composition & method & formation enthalpy [kJ/mol] \\
\hline
Na2CO3 (monoclinic, 298 K) & experiment & -1129.2 \\
Li3PO4 (lithiophosphatite, 298 K) & experiment & -2092 \\
PbBi6Te10 (298 K) & experiment & -333 \\
Mn3C (α, 298 K) & experiment & -15.06 \\
Sb2Te3 (273 K) & experiment & -56.49 \\
Al2SiO3(OH)4 (imogolite, 298 K) & experiment & -3192 \\
Al4C3 (298 K) & experiment & -215.8 \\
ZrO2 (P21/c, baddeleyite, 298.15 K) & experiment & -1101 \\